Measured properties

When HfO2 (film) is measured, the refractive index is 1.9.